Reported measurements

[experimental] Ag2Ga2SiSe6 (I-42d): unit cell = a = 5.902 Å, c = 10.411 Å